Reported measurements

Q: What Néel temperature has been measured for BiFeO3?
A: 380 °C.

Q: What Néel temperature has been measured for FeS (troilite)?
A: 315 °C.

Q: What Néel temperature has been measured for BiFeO3 (R3c, rhombohedral perovskite)?
A: 375 °C.

Q: What Néel temperature has been measured for NiO (rock salt)?
A: 250 °C.

Task: give the experimental result for Fe2O3 (R-3c, hematite, approximate, parasitic ferromagnetism).
Answer: Néel temperature 680 °C

Task: give the experimental result for FeTiO3 (R-3, ilmenite).
Answer: Néel temperature -215 °C

Task: give the experimental result for Mn1.04Pt0.96 (P4/mmm, CuAuI type).
Answer: Néel temperature 610 °C

Q: What Néel temperature has been measured for Fe2O3 (hematite, canted antiferromagnet, listed as Curie point)?
A: 675 °C.

Q: What Néel temperature has been measured for Fe2O3 (α, hematite, canted antiferromagnet)?
A: 675 °C.

Task: give the experimental result for Fe2O3 (R-3c, haematite (corundum structure), canted antiferromagnet; printed as Curie point where weak spontaneous magnetization vanishes).
Answer: Néel temperature 675 °C

Q: What Néel temperature has been measured for Fe2O3 (hematite (alpha), tabulated as Curie temperature of weak ferromagnetism)?
A: 675 °C.

Q: What Néel temperature has been measured for Mn0.96Pt1.04 (P4/mmm, CuAuI type)?
A: 680 °C.

Q: What Néel temperature has been measured for CoO?
A: 10 °C.

Q: What Néel temperature has been measured for Fe2O3 (α, corundum, upper limit of weak parasitic ferromagnetism)?
A: 675 °C.

Task: give the experimental result for Ho (hcp).
Answer: Néel temperature -143 °C

Q: What Néel temperature has been measured for Nd?
A: -253 °C.

Q: What Néel temperature has been measured for AuMn?
A: 225 °C.

Task: give the experimental result for FeGe (P6/mmm, hexagonal B35).
Answer: Néel temperature 127 °C

Task: give the experimental result for CrN (Fm-3m, NaCl type, with structural distortion).
Answer: Néel temperature 0 °C

Q: What Néel temperature has been measured for NiO (rhombohedrally distorted NaCl type)?
A: 245 °C.

Q: What Néel temperature has been measured for Fe2O3 (hematite, printed as Curie temperature; loss of weak ferromagnetism)?
A: 675 °C.

Task: give the experimental result for FeS (troilite, approximate).
Answer: Néel temperature 305 °C

Q: What Néel temperature has been measured for Fe2O3 (R-3c, hematite, approximate; loss of spin-canted magnetisation)?
A: 685 °C.

Q: What Néel temperature has been measured for FeS (troilite)?
A: 330 °C.